| compound | static permittivity, experimental |
|---|---|
| LiNbO3 (film, RF magnetron sputtered film on Si) | 28 |
| SnO2 (cassiterite, natural mineral grains) | 13 |
| Ba4.2Sm9.2Ti18O54 (ceramic, at 3.5 GHz) | 83 |
| BaTiO3 (tetragonal, in the basal plane, 298 K) | 2600 |
| Al2O3 (sapphire, at 35 GHz, along c, 296 K) | 11.582 |
| Ba3ZnTa2O9 (ceramic, perovskite, microwave, about 7 GHz) | 29 |
| Ca4.75Ni0.25Ta2TiO12 (ceramic, complex perovskite, at microwave frequency (about 4 GHz)) | 35 |
| SiC (P63mc, 4H, 100 kHz to 1 MHz, in the basal plane, 298 K) | 9.76 |
| Nd(Mg0.43Ca0.07Sn0.5)O3 (ceramic, microwave frequency) | 19.51 |
| ZnS (P63mc, wurtzite, clamped, in the basal plane) | 8.58 |
| (NH4)2BeF4 (at 100 kHz, along a, 123 K) | 7.8 |
| DyW0.5Ti1.5O6 (ceramic, at microwave frequency) | 35.6 |
| Ba4.5Gd9Ti18O54 (ceramic, microwave frequency) | 76 |
| Ba(Mg0.3183Ta0.67)O3 (ceramic, at microwave frequencies) | 25 |
| Bi0.5Pb0.5Dy0.025Fe0.475Ti0.5O3 (ceramic, tetragonal perovskite, at 10 kHz, 298 K) | 138.25 |
| Ba0.6Sr0.4TiO3 (10 kHz, zero bias after field cycle, paraelectric phase, along [100], 293 K) | 7761 |